{"formula": "CrB (orthorhombic)", "source": "lab-measured", "unit cell": "a = 2.97 Å"}
{"formula": "Zn3Cd3Te2O12 (cubic)", "source": "lab-measured", "unit cell": "a = 12.53 Å"}
{"formula": "HgS (F-43m, zinc blende, 298 K)", "source": "lab-measured", "unit cell": "a = 5.85 Å"}
{"formula": "FeAl (Pm-3m, CsCl type (B2))", "source": "lab-measured", "unit cell": "a = 2.9 Å"}
{"formula": "Na2Te2O6(H2O)1.5", "source": "lab-measured", "unit cell": "a = 8.99 Å, b = 14.37 Å, c = 10.39 Å"}
{"formula": "LiH (Fm-3m, rock-salt, deuteride, 7LiD isotopic composition, 81 K)", "source": "lab-measured", "unit cell": "a = 4.05 Å"}
{"formula": "SiO2 (high tridymite (hexagonal), 733 K)", "source": "lab-measured", "unit cell": "a = 5.05 Å, c = 8.27 Å"}
{"formula": "FeHf2 (Fd-3m, NiTi2 type)", "source": "lab-measured", "unit cell": "a = 12.05 Å"}
{"formula": "TiPd (orthorhombic B19 (AuCd type))", "source": "lab-measured", "unit cell": "c = 4.86 Å"}
{"formula": "Ni10P3Sn (Ni10P3Sn type)", "source": "lab-measured", "unit cell": "c = 9.62 Å"}
{"formula": "Pt (Fm-3m, fcc)", "source": "lab-measured", "unit cell": "a = 3.91 Å"}
{"formula": "BaS (Fm-3m, NaCl type)", "source": "lab-measured", "unit cell": "a = 6.38 Å"}
{"formula": "TbFe10Si2 (I4/mmm, ThMn12 type)", "source": "lab-measured", "unit cell": "c = 4.75 Å"}
{"formula": "VO2 (P42/mnm, rutile)", "source": "lab-measured", "unit cell": "a = 4.55 Å"}
{"formula": "Ba(AuF6)2 (powder)", "source": "lab-measured", "unit cell": "a = 9.9 Å"}
{"formula": "Mg (hcp)", "source": "lab-measured", "unit cell": "a = 3.2 Å"}
{"formula": "Ba10(CrO4)6(OH)2 (P63/m, apatite)", "source": "lab-measured", "unit cell": "a = 10.43 Å, c = 7.89 Å"}
{"formula": "Sr(Co0.5Nb0.5)O3", "source": "lab-measured", "unit cell": "a = 3.93 Å"}
{"formula": "MgSO4(H2O)7 (orthorhombic)", "source": "lab-measured", "unit cell": "a = 11.96 Å, b = 12.05 Å, c = 6.88 Å"}
{"formula": "SrZn13 (Fm-3c, NaZn13 type)", "source": "lab-measured", "unit cell": "a = 12.23 Å"}
{"formula": "CeOBr (P4/nmm, PbFCl type)", "source": "lab-measured", "unit cell": "a = 4.14 Å, c = 7.49 Å"}
{"formula": "NdBa0.5Ca0.25Sr0.25Co2O5.58 (P4/mmm, powder, tetragonal double perovskite, 298 K)", "source": "lab-measured", "unit cell": "a = 3.83 Å, c = 7.67 Å"}
{"formula": "GdFe8CoTi2 (CeMn6Ni5 type)", "source": "lab-measured", "unit cell": "a = 8.24 Å, c = 4.86 Å"}
{"formula": "NpBe13", "source": "lab-measured", "unit cell": "a = 10.28 Å"}
{"formula": "La4InSbSe9 (tetragonal)", "source": "lab-measured", "unit cell": "a = 10.65 Å, c = 29.48 Å"}
{"formula": "Co4GaGe3 (P213, FeSi type (B20))", "source": "lab-measured", "unit cell": "a = 4.64 Å"}
{"formula": "In2O3 (film, cubic, Eu-doped, 0.5 at% Eu/In in spray solution)", "source": "lab-measured", "unit cell": "a = 10.14 Å"}
{"formula": "Gd2(MoO4)3 (orthorhombic, 293 K)", "source": "lab-measured", "unit cell": "b = 10.42 Å, c = 10.7 Å"}
{"formula": "Rb2PtCl6 (Fm-3m, K2PtCl6 type (J1_1))", "source": "lab-measured", "unit cell": "a = 9.9 Å"}
{"formula": "K2UF6 (P-62m, β1)", "source": "lab-measured", "unit cell": "a = 6.55 Å, c = 3.75 Å"}
{"formula": "Mn3Zn0.99N (Pm-3m, polycrystal, antiperovskite, 295 K)", "source": "lab-measured", "unit cell": "a = 3.9 Å"}
{"formula": "W0.3325Ta0.3325Mo0.1425Nb0.1425Ni0.05 (Im-3m, powder, bcc, mechanically alloyed 12 h, nanocrystalline, strained)", "source": "lab-measured", "unit cell": "a = 3.19 Å"}